Experimental results

- PbNi0.01Se (polycrystal, face-centred cubic, lattice part, 300 K): thermal conductivity (measured) 1.03 W/(m K)
- Bi (373 K): thermal conductivity (measured) 7.5 W/(m K)
- Nb (300 K): thermal conductivity (measured) 53.7 W/(m K)
- Lu (polycrystal, 80 K): thermal conductivity (measured) 20 W/(m K)
- Pt (99.999%, annealed, 100 K): thermal conductivity (measured) 76 W/(m K)
- C (Fd-3m, diamond): thermal conductivity (measured) 990 W/(m K)
- As (rhombohedral, 298 K): thermal conductivity (measured) 35.6 W/(m K)
- Ca (80 K): thermal conductivity (measured) 190 W/(m K)
- ZrSiO4 (ceramic, zircon, 1273 K): thermal conductivity (measured) 4.2 W/(m K)
- Cu2Ge0.667Sn0.333Se3 (as synthesised, not annealed): thermal conductivity (measured) 2.97 W/(m K)
- BaTiO3 (perovskite, bulk): thermal conductivity (measured) 2.65 W/(m K)
- Pt (commercial purity, 273 K): thermal conductivity (measured) 71 W/(m K)
- Pd (600 K): thermal conductivity (measured) 79 W/(m K)
- Cr (1200 K): thermal conductivity (measured) 61.542 W/(m K)
- Zn (273 K): thermal conductivity (measured) 112.81 W/(m K)
- TiC (ceramic, 1273 K): thermal conductivity (measured) 30 W/(m K)
- Ag (373 K): thermal conductivity (measured) 421 W/(m K)
- Pu0.965Ga0.035 (δ, 298 K): thermal conductivity (measured) 8.18 W/(m K)
- BeO (0 pores, 673 K): thermal conductivity (measured) 92 W/(m K)
- (Ni0.09Co0.91)4Sb12 (polycrystal, n-type, nanograined, ball-milled and hot-pressed, 298 K): thermal conductivity (measured) 3 W/(m K)
- TiO2 (ceramic, rough guide value, 373 K): thermal conductivity (measured) 6.5 W/(m K)
- Ru: thermal conductivity (measured) 116.3 W/(m K)
- Cr2O3 (hexagonal): thermal conductivity (measured) 7.5 W/(m K)
- La2Be2O5 (Nd-doped): thermal conductivity (measured) 4.7 W/(m K)